Experimental results

When Mg(NH2)2 (I41/acd, tetragonal) is measured, the unit cell is a = 10.376 Å, c = 20.262 Å.